Reported measurements

Task: give the experimental result for InGaZnO4 (epitaxial film).
Answer: density 6.1 g/cm³

Q: What density has been measured for U (β, tetragonal, 973 K)?
A: 18 g/cm³.

Q: What density has been measured for KF (200 K)?
A: 2.5 g/cm³.

Task: give the experimental result for Cu (polycrystal, 99.95% pure, annealed, 298 K).
Answer: density 8.9 g/cm³

Task: give the experimental result for CaB2Si2O8 (Pnma, danburite).
Answer: density 3 g/cm³

Q: What density has been measured for Cu3As (domeykite)?
A: 8 g/cm³.

Task: give the experimental result for MgSO4(H2O) (kieserite, specific gravity of mineral, 298 K).
Answer: density 2.6 g/cm³

Q: What density has been measured for (Y2O3)0.995(ThO2)0.005 (cubic, theoretical density)?
A: 5 g/cm³.